Reported measurements

NdLaBaZnO5 (ceramic, microwave frequency) by measurement -> static permittivity 20.3
CdTe (100 K) by measurement -> static permittivity 10.55
CaTiO3 (amorphous, film, ultrathin film, 298 K) by measurement -> static permittivity 30
Si (10 MHz to 1 GHz, 4.2 K) by measurement -> static permittivity 12.1
BaSO4 (orthorhombic, along b) by measurement -> static permittivity 12.5
BaTiO3 (ceramic, poled ceramic, along poling axis, ultrasonic frequency, along c, 298 K) by measurement -> static permittivity 1700
Ag3AsS3 (proustite, constant strain (clamped), in the basal plane) by measurement -> static permittivity 20.2
Nb2O5 (film, reactively sputtered) by measurement -> static permittivity 38